CeNi is metallic, so its band gap is 0 eV. Ce₇Ni₃ has no band gap: it is a metal.